Band gap
- KTiNbO₅: 3.6 eV
- TiNi₂Sn: 0 eV